When NbC0.964 (polycrystal, hot-pressed, adjusted to zero porosity, 298 K) is measured, the shear modulus is 200 GPa.
Researchers measured Ni87P13 (amorphous, 283 K) and found that its shear modulus is 42 GPa.
Researchers measured CsCl (Pm-3m, polycrystal, CsCl structure, Voigt-Reuss-Hill average of single-crystal constants, 298 K) and found that its shear modulus is 9.91 GPa.
Researchers measured Cu3AsSe4 (298 K) and found that its shear modulus is 25.2 GPa.
When H2O (ice I, isotropic average, 257 K) is measured, the shear modulus is 3.48 GPa.
When NaCl (polycrystal, compacted fine pure powder, 298 K) is measured, the shear modulus is 14.69 GPa.
Researchers measured Na3KAl4Si4O16 (nepheline, isotropic average, 298 K) and found that its shear modulus is 30.7 GPa.
Researchers measured Pd (polycrystal) and found that its shear modulus is 43 GPa.
Researchers measured Ru (averaged experimental value referred to 0 K, 0 K) and found that its shear modulus is 191.23 GPa.
Researchers measured Tl and found that its shear modulus is 2.67 GPa.
When Cu is measured, the shear modulus is 48.1 GPa.
When Ni (hard temper, typical value, 293 K) is measured, the shear modulus is 83.9 GPa.
Researchers measured TmZn (polycrystal average from single-crystal constants, 300 K) and found that its shear modulus is 38.1 GPa.
Researchers measured CaMg(CO3)2 (R-3, dolomite) and found that its shear modulus is 48.7 GPa.
When C (graphite, along c) is measured, the shear modulus is 4 GPa.
Researchers measured Ca1.44Mg0.84Fe0.69Mn0.03Al2Si3O12 (garnet, 298 K) and found that its shear modulus is 101.6 GPa.
Researchers measured Nb (bcc, single-crystal <111> shear, (c11-c12+c44)/3, along [111]) and found that its shear modulus is 47.13 GPa.
Researchers measured Ti and found that its shear modulus is 45 GPa.
When Fe (Im-3m, polycrystal, α) is measured, the shear modulus is 82.38 GPa.
When W is measured, the shear modulus is 156 GPa.
When MgSiO3 (Ca-poor pyroxene) is measured, the shear modulus is 76 GPa.
Researchers measured Cu (polycrystal, random orientation) and found that its shear modulus is 43.15 GPa.
When Th (298 K) is measured, the shear modulus is 28 GPa.
When U (polycrystal, γ-extruded, 298 K) is measured, the shear modulus is 82.7 GPa.